In (293 K) was studied experimentally, and its linear thermal expansion coefficient equals 32 10⁻⁶/K.
As measured, HfC (Fm-3m, rock salt) is found to have a linear thermal expansion coefficient of 6.3 10⁻⁶/K.
As measured, SiC (alpha, 323 K) is found to have a linear thermal expansion coefficient of 2.5 10⁻⁶/K.
HfB2 (along c, 300 to 1000 K) was studied experimentally, and its linear thermal expansion coefficient equals 6.81 10⁻⁶/K.
Nb (bcc) was studied experimentally, and its linear thermal expansion coefficient equals 6.892 10⁻⁶/K.
As measured, Ti5Si3 (along a) is found to have a linear thermal expansion coefficient of 6.11 10⁻⁶/K.
ZnS (F-43m, zinc blende, 298 K) was studied experimentally, and its linear thermal expansion coefficient equals 6.6 10⁻⁶/K.
GdBaCo2O5 (ceramic, oxygen content 5+delta, mean over unstated high-temperature range) was studied experimentally, and its linear thermal expansion coefficient equals 21.3 10⁻⁶/K.
ZrB2 (ceramic, pressureless sintered, bulk density 5.60 g/cm3) was studied experimentally, and its linear thermal expansion coefficient equals 6.1 10⁻⁶/K.
La0.98Sr0.02NbO4 (C2/c, monoclinic fergusonite-type, average below the monoclinic-tetragonal transition; slightly oxygen-deficient (O4-delta)) was studied experimentally, and its linear thermal expansion coefficient equals 20 10⁻⁶/K.
La0.40Sr0.60Ga0.40Fe0.60O3 (approximate, oxygen-deficient (O3-delta)) was studied experimentally, and its linear thermal expansion coefficient equals 12 10⁻⁶/K.
As measured, WSi2 (polycrystal, 298 to 1273 K) is found to have a linear thermal expansion coefficient of 8.2 10⁻⁶/K.